Values from experiment

Experiment gives NiSi (Pnma, MnP type, for Ni-Ni) a bond length of 2.66 Å.